[experimental] Al2O3 (ceramic, 99% alumina, at 1 MHz, 298 K): static permittivity = 9.2
[experimental] PbZr0.55Ti0.45O3 (ceramic, poled ceramic, along poling direction, 298 K): static permittivity = 500
[experimental] Na0.52Ca0.48Al1.48Si2.52O8 (plagioclase, radio frequency, natural sample): static permittivity = 6.3
[experimental] TeO2 (tetragonal 422, along a, 298 K): static permittivity = 23
[experimental] SrTiO3 (film, ALD film, highest value at optimized composition, annealed at 500 C in air): static permittivity = 180
[experimental] BaCO3 (witherite, at about 100 MHz, along c): static permittivity = 6.35
[experimental] AlN (film, clamped (constant strain), along c): static permittivity = 8.5
[experimental] Ba2TiSi2O8 (fresnoite, tetragonal, constant stress, along a): static permittivity = 15
[experimental] CsH3(SeO3)2 (tensor component eps33, at 100 kHz, 273 K): static permittivity = 12
[experimental] La4PrCrTi3O15 (ceramic, at 4.8 GHz): static permittivity = 34.6
[experimental] BaTiO3 (ceramic, poled ceramic, effective eps33 along poling axis): static permittivity = 1700
[experimental] Lu2O3 (film, ALD film on Si, partly amorphous, 298 K): static permittivity = 11
[experimental] Al2O3 (R-3c, ruby, Cr-doped (ruby), at 10 kHz, along c, 293 K): static permittivity = 11.28
[experimental] Ti0.975Zr0.025O2 (P42/mnm, ceramic, rutile, microwave frequency, 91% dense): static permittivity = 99
[experimental] SiO2 (quartz, in the basal plane, 300 K): static permittivity = 4.3
[experimental] CaLi0.3333Nb0.6667O3 (ceramic, microwave frequency, oxygen-deficient): static permittivity = 30
[experimental] S (polycrystal, cast, 3 to 10 GHz, 293 K): static permittivity = 3.4
[experimental] BaBi2Ta2O9 (layer-perovskite, bulk material): static permittivity = 400
[experimental] ZnO (constant stress, along c): static permittivity = 11
[experimental] SiO2 (quartz, static (infinite wavelength), in the basal plane): static permittivity = 4.69
[experimental] RbCl (Fm-3m, NaCl type): static permittivity = 5
[experimental] LiF (10^2-10^10 Hz, 353 K): static permittivity = 9.1
[experimental] SiO2 (amorphous, fused silica, at 100 MHz, 293 K): static permittivity = 3.81
[experimental] BaSnO3 (Pm-3m, cubic perovskite, flux-grown, 298 K): static permittivity = 17
[experimental] CaMg(CO3)2 (dolomite): static permittivity = 8
[experimental] KNbO3 (unclamped, ferroelectric mm2 phase, along b): static permittivity = 1000
[experimental] TiO2 (P42/mnm, rutile, average over directions): static permittivity = 114
[experimental] Gd2O3: static permittivity = 23
[experimental] LaAl10.76Ni0.4Ti0.6O19 (ceramic, at microwave frequency, sintered at 1300 C for 2 h): static permittivity = 18.1
[experimental] Sm2Ba0.25Sr0.75ZnO5 (ceramic, microwave frequency): static permittivity = 25.1
[experimental] InP (at 0.5 THz): static permittivity = 12.7
[experimental] KTiOAsO4 (orthorhombic, eps11, unclamped, along a): static permittivity = 12